Laboratory data

composition & method & standard entropy [J/(mol K)] \\
\hline
CuCl2 (298 K) & experiment & 108.4 \\
CdSb (298 K) & experiment & 92.9 \\
Hg2Cl2 (298 K) & experiment & 192.6 \\
Fe0.942O (wustite) & experiment & 57.589 \\
ZnS (298 K) & experiment & 57.7 \\
MgWO4 (298.15 K) & experiment & 101.19 \\
FeTiO3 (298 K) & experiment & 108.5 \\
Mg2SiO4 (wadsleyite (β), 298 K) & experiment & 86.4 \\